Values from experiment

compound & method & magnetic anisotropy constant [MJ/m³] \\
\hline
MnAl (P4/mmm, film, L1_0, uniaxial Ku, 10-50 nm film on MgO seed, field-annealed) & experiment & 0.65 \\
BaFe18O27 (P63/mmc, W-type hexaferrite, K1, 290 K) & experiment & 0.34 \\
Co67.0Gd10.5Mo14.5Ar8.0 (amorphous, film, uniaxial film anisotropy Ku, RF bias sputtered, 298 K) & experiment & 0.0035 \\
FeNi3 (Pm-3m, Cu3Au (L1_2) type, ordered, approximate, 298 K) & experiment & -0.003 \\